Measured properties

NaS2 (298 K) was studied experimentally, and its standard entropy equals 20 cal/(mol K).
As measured, CaSO4 (β, 298 K) is found to have a standard entropy of 26 cal/(mol K).
USi3 (298 K) was studied experimentally, and its standard entropy equals 25 cal/(mol K).
As measured, Te (hexagonal (trigonal symmetry), 298 K) is found to have a standard entropy of 12 cal/(mol K).
TeCl4 was studied experimentally, and its standard entropy equals 50 cal/(mol K).
As measured, LiCl (298.16 K) is found to have a standard entropy of 14 cal/(mol K).
As measured, HgCl2 (298 K) is found to have a standard entropy of 35 cal/(mol K).
MoO3 (298 K) was studied experimentally, and its standard entropy equals 19 cal/(mol K).